Bismuth tetratitanate (Bi2Ti4O11) exhibits an energy gap of 3.24 eV.

Copper cobaltite is characterized by an energy gap of about 1.38 eV.